composition & method & hyperfine field [kOe] \\
\hline
Fe3Ge (P63/mmc, hexagonal D0_19 (ε), for Fe, 298 K) & experiment & 239 \\
Fe (at dilute Os impurity in iron host, for Os) & experiment & 1130 \\